CdSe (amorphous Ge on cleaved CdSe, staggered gaps, with Ge) | measured | size of the valence band offset 1.3 eV
(Al0.14Ga0.86)2O3 (β, CuI film by iodination of sputtered Cu, with CuI, 298 K) | measured | size of the valence band offset 0.05 eV